Experimental results

composition & method & Néel temperature [K] \\
\hline
Ho (paramagnetic to helical antiferromagnetic) & experiment & 132 \\
GdMn2Ge2 (Mn sublattice; ferromagnetic at low temperature) & experiment & 365 \\
TbPdSn & experiment & 23.5 \\
V5O9 & experiment & 28.8 \\
CsMn0.993Cu0.007Cl3(H2O)2 & experiment & 4.76 \\
Sm (upper of two transitions) & experiment & 106 \\
MnTiO3 & experiment & 65 \\
Na2RuO3 (C2/m) & experiment & 30 \\
MnCO3 (rhombohedral, weak ferromagnetism below TN) & experiment & 32.5 \\
MnF3 & experiment & 45 \\
Nd2B5 (monoclinic) & experiment & 32.7 \\
EuNiSi3 (I4/mmm, polycrystal, ThCr2Si2 type) & experiment & 49 \\
UNi2Si2 (I4/mmm, ThCr2Si2 type, onset of incommensurate phase, further magnetic transitions at 103 K and 53 K) & experiment & 124 \\
Dy (bulk, transition to spiral phase) & experiment & 178 \\
CrOCl & experiment & 13.6 \\
LaMnO3 & experiment & 141 \\
Mn3La2(NO3)12(H2O)24 & experiment & 0.23 \\
SrEr2O4 (Pnma, CaFe2O4 type, long-range order of one Er site only) & experiment & 0.75 \\
CuCl0.33Br0.67LaNb2O7 (P4/mmm) & experiment & 25 \\
PdF2 (cubic (fluorite-type)) & experiment & 190 \\
CuMnAs & experiment & 480 \\
CuMnAs (Pnma, orthorhombic, TiNiSi type, approximate) & experiment & 312 \\
Tm (polycrystal, hcp, approximate, zero field, onset of spiral order) & experiment & 60 \\
NaFeGe2O6 (powder, monoclinic pyroxene, approximate, onset of incommensurate order) & experiment & 13 \\
PrBa2Cu3O7 (Pr sublattice, approximate) & experiment & 17 \\
La2CuO4 (orthorhombic, sample-dependent, lower-TN crystal) & experiment & 195 \\
Tb0.51Sc0.49 & experiment & 104 \\
Dy2S3 (Pnma, α, upper of two successive antiferromagnetic transitions) & experiment & 11.4 \\
Ca3CrN3 (approximate value) & experiment & 240 \\
K2NiF4 & experiment & 97.1 \\
CsMnF3 & experiment & 53.06 \\
Ca3CoMnO6 & experiment & 16 \\